Measured properties

In the laboratory, BeO (2300 K) shows a linear thermal expansion coefficient of 15.1 10⁻⁶/K.
According to lab measurements, Nb4AlC3 (polycrystal, 413 MAX phase) has a linear thermal expansion coefficient of 7.2 10⁻⁶/K.
According to lab measurements, Hg0.828Cd0.172Te (film, epilayer, out-of-plane, cooling cycle, along [100], 298 K) has a linear thermal expansion coefficient of 5.5 10⁻⁶/K.
In the laboratory, SiO2 (amorphous, vitreous silica, 293 K) shows a linear thermal expansion coefficient of 0.34 10⁻⁶/K.
According to lab measurements, Ir (273 to 1273 K) has a linear thermal expansion coefficient of 7.91 10⁻⁶/K.
In the laboratory, Fe (Im-3m, alpha, bcc, average coefficient, 298 K) shows a linear thermal expansion coefficient of 12.3 10⁻⁶/K.
In the laboratory, Al2O3 (ceramic, commercial 99% alumina ceramic, 298 to 473 K) shows a linear thermal expansion coefficient of 6.7 10⁻⁶/K.
According to lab measurements, TiO2 (P42/mnm, rutile, along c, 299 to 728 K) has a linear thermal expansion coefficient of 10.5 10⁻⁶/K.
In the laboratory, ZrSi2 (ZrSi2 type, almost constant over the range, along b, 300 to 1500 K) shows a linear thermal expansion coefficient of 8 10⁻⁶/K.
In the laboratory, Y2W3O12 (along c, 473 to 1073 K) shows a linear thermal expansion coefficient of -6.68 10⁻⁶/K.
In the laboratory, SiO2 (α-quartz, along c) shows a linear thermal expansion coefficient of 7.97 10⁻⁶/K.
In the laboratory, Pa (298 K) shows a linear thermal expansion coefficient of 11.2 10⁻⁶/K.
In the laboratory, Si3N4 shows a linear thermal expansion coefficient of 2.7 10⁻⁶/K.
In the laboratory, SiO2 (amorphous, SRM739 fused silica, 100 K) shows a linear thermal expansion coefficient of -0.53 10⁻⁶/K.
In the laboratory, BeO (average of several literature sources, 1073 K) shows a linear thermal expansion coefficient of 10.5 10⁻⁶/K.
In the laboratory, Al2O3 (R-3c, corundum, in the basal plane) shows a linear thermal expansion coefficient of 8.3 10⁻⁶/K.
In the laboratory, SiC (film, β, 298 to 1473 K) shows a linear thermal expansion coefficient of 4.6 10⁻⁶/K.
In the laboratory, Cu (186 K) shows a linear thermal expansion coefficient of 14.1 10⁻⁶/K.
According to lab measurements, B (500 K) has a linear thermal expansion coefficient of 5.4 10⁻⁶/K.
According to lab measurements, Mg2Si2O6 (protoenstatite, mean, above 1080 C, along c) has a linear thermal expansion coefficient of 8.8 10⁻⁶/K.
In the laboratory, Pr0.7Sr0.3Co0.2Fe0.8O3 (ceramic, orthorhombic perovskite, in air, oxygen content 3-delta, 373 to 973 K) shows a linear thermal expansion coefficient of 14.9 10⁻⁶/K.
In the laboratory, TeO2 (amorphous, glass, below glass transition) shows a linear thermal expansion coefficient of 15.5 10⁻⁶/K.
According to lab measurements, Pu (I4/mmm, polycrystal, δ', mean over phase range, on cooling) has a linear thermal expansion coefficient of -63 10⁻⁶/K.
According to lab measurements, SiC (ceramic, mean up to about 1000 C) has a linear thermal expansion coefficient of 4 10⁻⁶/K.